What is the forbidden gap of GeNb2? It has none, as it is a metal. Li2BaGeS4 is a wide-gap material. Its forbidden gap is about 3.66 eV.